compound, source, magnetic order
Fe3Al2(SiO4)3 (almandine garnet), experimental, antiferromagnetic
LaMnO3 (bulk form), experimental, antiferromagnetic
"Fe3(PO4)2(H2O)8 (vivianite, two sublattices canted by about 42 degrees)", experimental, antiferromagnetic
BaZn1.5Fe16.5O27 (W-type hexaferrite), experimental, ferrimagnetic
Y2CoRuO6, experimental, ferrimagnetic
"Sn0.841Mn0.159Te (Fm-3m, 1e+21 carriers per cm³, NaCl type, p-type, Sn-rich solid solution)", experimental, ferromagnetic
"Tb0.37Y2.63Fe5O12 (Ia-3d, garnet)", experimental, ferrimagnetic
HoGa2, experimental, antiferromagnetic
MgFe2O4 (magnesioferrite), experimental, ferrimagnetic
FeF2, experimental, antiferromagnetic
"AgF2 (Pbca, orthorhombic)", experimental, antiferromagnetic
YMn2Ge2 (Mn sublattice), experimental, antiferromagnetic
"Mn5Ge2 (κ, low-temperature phase)", experimental, ferrimagnetic
Mn3O4 (spinel), experimental, ferrimagnetic
U0.34Th0.66Sb, experimental, ferromagnetic
Ni3Fe (298 K), experimental, ferromagnetic
"MnP (Pnma, MnP type)", experimental, ferromagnetic
"Rb0.82Mn(Fe(CN)6)0.94(H2O)1 (powder, low-temperature phase, orthorhombic)", experimental, ferromagnetic
"LiTbF4 (I41/a, scheelite)", experimental, ferromagnetic
"Lu2Fe17 (P63/mmc, hexagonal, below 150 K; helimagnetic from 150 to 275 K)", experimental, ferromagnetic
"CeAl3 (P63/mmc, hexagonal)", experimental, antiferromagnetic
"CrCl2 (orthorhombic, rutile-related)", experimental, antiferromagnetic
"SrFe12O19 (P63/mmc, magnetoplumbite)", experimental, ferrimagnetic
"Mn5(OH)4(VO4)2 (C2/m, reppiaite, canted)", experimental, antiferromagnetic
Cr (sinusoidal modulation), experimental, antiferromagnetic
CeAuSb2 (zero field), experimental, antiferromagnetic
MnF2 (body-centred tetragonal magnetic ion lattice), experimental, antiferromagnetic
Fe0.55Ni0.45, experimental, ferromagnetic
Fe0.9Rh0.1 (α), experimental, ferromagnetic
"CeMn2Ge2 (I4/mmm, powder, ThCr2Si2 type)", experimental, ferromagnetic
"Ho0.1Tb0.9 (planar ferromagnet, helical at higher temperature)", experimental, ferromagnetic
CuSeO4(H2O)5, experimental, antiferromagnetic